Laboratory data

Pt ((110) face) | measured | work function 5.5 eV
Al (metal in Al-SiO2-Si contact) | measured | work function 4.1 eV
C | measured | work function 4.5 eV
Ca | measured | work function 2.9 eV
LaB6 (thermionic) | measured | work function 2.7 eV
W | measured | work function 4.8 eV
Li | measured | work function 3 eV
Cr | measured | work function 4.6 eV
InP ((100) face, cleaned and annealed surface) | measured | work function 4.7 eV
Ru ((10-10) face) | measured | work function 4.6 eV
LaB6 (effective work function) | measured | work function 2.7 eV
Au | measured | work function 5.1 eV
Pb | measured | work function 4 eV
Ta (average of reported values) | measured | work function 4.1 eV
W (body-centered cubic) | measured | work function 4.6 eV
Ti (film, deposited at 77 K, annealed at 383 K) | measured | work function 3.9 eV
W (bcc) | measured | work function 4.6 eV
Bi | measured | work function 4.3 eV
Th (mean of literature values) | measured | work function 3.5 eV
LaB6 ((100) face) | measured | work function 2.3 eV
La (P63/mmc, A3 (hexagonal)) | measured | work function 3.3 eV
Au (film, ultra-high vacuum) | measured | work function 5.3 eV
La2O3 (thermionic) | measured | work function 2.8 eV
C60 (film, fullerite, film on oxygen-plasma-treated, hydrocarbon-covered gold) | measured | work function 4.3 eV
Ge | measured | work function 5 eV
Mo (effective work function) | measured | work function 4.3 eV
SnS2 (slight surface contamination, 300 K) | measured | work function 4.8 eV
YbB6 | measured | work function 3.1 eV
CaB6 (Richardson constant 2.6) | measured | work function 2.9 eV
Ti ((0001) face, 1x1 surface) | measured | work function 4.7 eV
W (average over surface orientations) | measured | work function 4.5 eV
Bi | measured | work function 4.1 eV